Table 1. Band gap of some solids
Material	$E_g$ (eV)
LaTaON2	2.0
La2Te3	1.4